According to lab measurements, FeP2 (298 K) has a formation enthalpy of -52.8 kcal/mol.
In the laboratory, RbH (298 K) shows a formation enthalpy of -11.4 kcal/mol.
In the laboratory, Au0.5Cu0.5 shows a formation enthalpy of -1.25 kcal/mol.
According to lab measurements, CoBr2 (298 K) has a formation enthalpy of -52.8 kcal/mol.
According to lab measurements, Al2TiO5 (298 K) has a formation enthalpy of -629.9 kcal/mol.
In the laboratory, Cd(OH)2 (298 K) shows a formation enthalpy of -133.26 kcal/mol.
According to lab measurements, FeF2 (P42/mnm, rutile) has a formation enthalpy of -168 kcal/mol.
According to lab measurements, PbO2 (291 K) has a formation enthalpy of -65 kcal/mol.
According to lab measurements, KIO3 (298 K) has a formation enthalpy of -119.5 kcal/mol.
According to lab measurements, Cd5Na (298 K) has a formation enthalpy of -12.4 kcal/mol.
In the laboratory, Cu2Te (298 K) shows a formation enthalpy of -10 kcal/mol.
In the laboratory, CdSiO3 (298 K) shows a formation enthalpy of -284.5 kcal/mol.